Reported measurements

Experiment gives NaAlSi3O8 (low albite) a unit cell of a = 8.138 Å, b = 12.789 Å, c = 7.156 Å.
Experiments find that Fe3Th7 (hexagonal) has a unit cell of c = 6.15 Å.
Experiments find that MoB (I41/amd, Bg) has a unit cell of a = 3.12 Å, c = 17 Å.
Experiments find that Sn0.8Ge0.2Te (SnS type, 110 K) has a unit cell of a = 11.95 Å, b = 4.3 Å, c = 4.51 Å.
Experiment gives PrBa2Cu3O7 (nominal, oxygen content 7-x) a unit cell of a = 3.873 Å, b = 3.915 Å, c = 11.67 Å.
Experiments find that TiC (face-centred cubic, stoichiometric, minimum oxygen content) has a unit cell of a = 4.326 Å.
Experiments find that TlBiTe2 (R-3m, CsCl2I type) has a unit cell of a = 4.526 Å, c = 23.116 Å.
Experiment gives La (P63/mmc, hexagonal ABAC, 293 K) a unit cell of a = 3.77 Å, c = 12.131 Å.
Experiments find that (NH4)3ZrF7 (face-centered cubic) has a unit cell of a = 9.365 Å.
Experiments find that Al4Cu9 (cP52, gamma-brass type) has a unit cell of a = 8.704 Å.
Experiments find that Ni3S2 (heazlewoodite, rhombohedral) has a unit cell of a = 5.746 Å, c = 7.134 Å.
Experiments find that InN (P63mc, wurtzite) has a unit cell of c = 5.705 Å.
Experiments find that MgAl2O4 (Fd-3m, spinel, inversion 0.07) has a unit cell of a = 8.083 Å.
Experiments find that HBr (low-temperature, face-centred orthorhombic, Bb21m, deuterated (DBr), 84 K) has a unit cell of a = 5.44 Å, b = 5.614 Å, c = 6.12 Å.
Experiment gives PdIn1.26Sb0.74 (τ1, tetragonal) a unit cell of a = 6.435 Å, c = 24.364 Å.
Experiment gives Ca5(PO4)3(OH) (P63/m, hexagonal hydroxyapatite) a unit cell of a = 9.419 Å.